Laboratory data

[measured] Bi2Te3 (C33, for Sb, 543 to 773 K): diffusion prefactor D0 = 0.00043 cm²/s
[measured] Fe (Im-3m, α (bcc), dilute, alpha and delta ranges, for N): diffusion prefactor D0 = 0.0078 cm²/s
[measured] Ta (Im-3m, bcc, for O): diffusion prefactor D0 = 0.0044 cm²/s
[measured] Fe0.85V0.15 (Im-3m, alpha, chemical interdiffusion, for V, 1223 to 1523 K): diffusion prefactor D0 = 0.7 cm²/s
[measured] Fe0.98Zn0.02 (interdiffusion, for Zn, 1068 to 1169 K): diffusion prefactor D0 = 38 cm²/s
[measured] CaAl2Si2O8 (anorthite, dry, for O): diffusion prefactor D0 = 9e-06 cm²/s
[measured] Si (intrinsic diffusion, for Si): diffusion prefactor D0 = 560 cm²/s
[measured] Ag0.589Mg0.411 (Pm-3m, B2, for Ag, 773 to 973 K): diffusion prefactor D0 = 0.09 cm²/s
[measured] Cu (for Al, 985 to 1270 K): diffusion prefactor D0 = 0.13 cm²/s
[measured] Pb0.129Tl0.871 (polycrystal, for Tl, 479 to 596 K): diffusion prefactor D0 = 1.2 cm²/s
[measured] Nb0.075Zr0.85Mo0.075 (polycrystal, for Nb, 1473 to 1773 K): diffusion prefactor D0 = 1.1 cm²/s
[measured] Ge (substitutional, for Ag, 1073 to 1173 K): diffusion prefactor D0 = 0.04 cm²/s
[measured] Si (deep tail at 200-500 um, low Au concentration 1e14-1e16 cm-3, for Au): diffusion prefactor D0 = 0.00017 cm²/s
[measured] Mg2SiO4 (for Si, 1573 to 1973 K): diffusion prefactor D0 = 1.5e-06 cm²/s
[measured] CdO (oxygen pressure 1 atm, for O, 903 to 1128 K): diffusion prefactor D0 = 3800000 cm²/s
[measured] Pu (Im-3m, ε, bcc, for Pu): diffusion prefactor D0 = 0.003 cm²/s